Reported measurements

composition & method & Curie temperature [K] \\
\hline
Pd0.97Gd0.03 & experiment & 2.2 \\
EuO (non-stoichiometric, oxygen-deficient, approximate) & experiment & 70 \\
USbTe (P4/nmm, ZrSiS type) & experiment & 127 \\
Gd0.73Dy0.27 & experiment & 266 \\
Ni2MnIn (Fm-3m, L2_1) & experiment & 323 \\
Fe0.94Sn0.06 & experiment & 1041 \\
ErPt2 (approximate) & experiment & 3 \\
La0.67Ba0.22Sr0.11MnO3 & experiment & 342.73 \\
GdCo2 (crystalline compound, not amorphous) & experiment & 409 \\
Co2MnSn (Heusler) & experiment & 829 \\
UCu2Si2 (I4/mmm, ThCr2Si2 type) & experiment & 104 \\
Gd2Ni17 & experiment & 205 \\
Ho (hcp (α)) & experiment & 20 \\
Ce1.5Nd1.5Al (polycrystal, approximate) & experiment & 24 \\
ZnMn2As2 (approximate) & experiment & 30 \\
MgRhFeO4 (Fd-3m, polycrystal, spinel) & experiment & 260 \\
Nd3Co8Ni5B2 & experiment & 420 \\
Zn0.5Ni0.5Fe2O4 (Fd-3m, ceramic, spinel) & experiment & 548 \\
Eu(NH2)2 & experiment & 5.4 \\
CeRh3B2 & experiment & 117 \\
Ho (ferromagnetic to antiferromagnetic transition) & experiment & 17.5 \\
FeO(OH) (feroxyhyte (δ)) & experiment & 450 \\
Fe80B20 (amorphous, metallic glass ribbon, fast heating) & experiment & 685 \\
CeCl3(H2O)7 (approximate) & experiment & 0.07 \\
HoB2 (P6/mmm, polycrystal, AlB2 type) & experiment & 15 \\
Cr2Ge2Te6 (film, exfoliated bilayer) & experiment & 30 \\
MnFe2O4 (Fd-3m, spinel) & experiment & 577 \\
La0.5Sm0.1Sr0.4MnO3 & experiment & 310 \\
YFe10.5V1.5 (I4/mmm, ThMn12 type) & experiment & 575 \\
GdCl3 & experiment & 2.2 \\
FeCr2O4 (spinel) & experiment & 90 \\
Er0.187Ho0.813Rh4B4 (transition from reentrant superconducting state) & experiment & 5 \\